Measured properties

Task: give the experimental result for Mg(H2O)6(Sb(OH)6)2.
Answer: unit cell a = 16.11 Å, c = 9.86 Å

Task: give the experimental result for TlLa5Se8 (I-43d, Th3P4 type).
Answer: unit cell a = 9.14 Å